Experiment gives SiO2 (quartz, 673 K) a volume thermal expansion coefficient of 69 10⁻⁶/K.